- W (300 K): heat capacity (experimental) 24 J/(mol K)
- Ba(ClO3)2(H2O) (298.15 K): heat capacity (experimental) 212 J/(mol K)
- CaSO4(H2O)2 (gypsum, 298 K): heat capacity (experimental) 186 J/(mol K)
- Sn (β (white), 298 K): heat capacity (experimental) 27 J/(mol K)
- Mg: heat capacity (experimental) 25 J/(mol K)
- Mn (293 to 373 K): heat capacity (experimental) 25 J/(mol K)
- Re (mean over the range, 273 to 373 K): heat capacity (experimental) 26 J/(mol K)
- KCN (mean over 25-72 C, 298 to 345 K): heat capacity (experimental) 65 J/(mol K)
- Zn (mean over the temperature range, 293 to 373 K): heat capacity (experimental) 25 J/(mol K)
- BaCl2 (α, 298 K): heat capacity (experimental) 75 J/(mol K)
- Ru (hexagonal, 298 K): heat capacity (experimental) 24 J/(mol K)
- Cu (source labels it constant volume, 298 K): heat capacity (experimental) 25 J/(mol K)